By experiment, one obtains for Nb0.15Zr0.85 (polycrystal, for Zr, 1473 to 1773 K) an activation energy of diffusion of 211.4 kJ/mol.

Measurements on SrO (for Sr, 1723 to 1873 K) yield an activation energy of diffusion of 444.97 kJ/mol.